Values from experiment

composition & method & ferroelectric Curie temperature [°C] \\
\hline
BaTiO3 (ceramic, approximate, from dielectric peak) & experiment & 120 \\
La2Ti2O7 (ceramic) & experiment & 1461 \\
Bi3.3Nd0.7Ti3O12 (ceramic, sintered at 1050 C) & experiment & 600 \\
Pb(Ni0.3333Nb0.6667)O3 (relaxor) & experiment & -120 \\
LiTaO3 (grown with Li2O/Ta2O5 mole ratio 0.95) & experiment & 600 \\
Ba0.64Sr0.36TiO3 (ceramic, tape cast, 120 um thick) & experiment & 46 \\
Pb3ZnNb2O9 (perovskite, relaxor, diffuse transition, permittivity maximum) & experiment & 140 \\
Sr2Nb2O7 (at 1 MHz) & experiment & 1350 \\
LiTaO3 & experiment & 665 \\
Pb0.8La0.2TiO3 (perovskite, 20% La, nominal formula) & experiment & 140 \\
KBa2Nb5O15 (tungsten bronze type) & experiment & 373 \\
Ba0.78Ca0.13Pb0.09TiO3 (ceramic) & experiment & 150 \\
BaTi0.85Zr0.15O3 (ceramic, permittivity maximum, diffuse transition, sintered at 1500 C) & experiment & 70 \\
BaTiO3 (very pure; tetragonal to cubic transition) & experiment & 131 \\
LiTaO3 (congruent composition, Ta-rich, approximate) & experiment & 600 \\
Ba4Sm2Fe2Nb8O30 (tungsten bronze type, approximate) & experiment & 130 \\
BaTiO3 (ceramic, [110]-textured ceramic) & experiment & 125 \\
Pb(Mg0.3333Nb0.6667)O3 (relaxor, transition temperature Tm) & experiment & -8 \\
(Na2O)7.8(BaO)40.5(Nb2O5)51.7 (peak temperature on heating) & experiment & 560 \\
LiTaO3 (high purity, second-order transition) & experiment & 618 \\
BaTi0.82Zr0.18O3 (ceramic, permittivity maximum, diffuse transition, sintered at 1500 C) & experiment & 60 \\
NH4HSO4 (lower Curie point; non-ferroelectric below it) & experiment & -119 \\
Bi0.5Na0.415K0.085TiO3 (ceramic, 001-textured 79%, BaTiO3 template) & experiment & 300 \\
RbTiOAsO4 & experiment & 765 \\
KNbO3 (cubic to tetragonal) & experiment & 435 \\
PbTa2O6 (tungsten bronze) & experiment & 260 \\
AgNbO3 (ceramic, orthorhombic M1, ferroelectric M1 to antiferroelectric M2 transition, diffuse) & experiment & 67 \\
Bi2.5Nd0.5Ti1.5W0.5O9 (Cmc21, ceramic, orthorhombic Aurivillius m=2) & experiment & 637 \\
SrBi2Ta2O9 & experiment & 335 \\
BaTiO3 (ceramic, semiconducting ceramic, tetragonal to cubic) & experiment & 120 \\
Na0.46K0.46Ba0.06Bi0.01Li0.01Nb0.92Zr0.06Ti0.02O3 & experiment & 243 \\
PbNb2O6 (ceramic, depends on exact composition) & experiment & 550 \\